Reported measurements

- Ag (adiabatic, 298 K): elastic constant C12 (measured) 93.4 GPa
- Pb (cubic, 296 K): elastic constant C12 (measured) 42.31 GPa
- NaBr (298 K): elastic constant C12 (measured) 10.13 GPa
- Ba2NaNb5O15: elastic constant C12 (measured) 104 GPa
- Al2O3 (298 K): elastic constant C12 (measured) 160 GPa
- CuCl (nantokite): elastic constant C12 (measured) 36.3 GPa
- TlAl(SO4)2(H2O)12 (alum): elastic constant C12 (measured) 11.3 GPa
- TeO2: elastic constant C12 (measured) 48.6 GPa